Reported measurements

In the laboratory, Se (hexagonal, 298 K) shows a unit cell of a = 4.37 Å, c = 4.95 Å.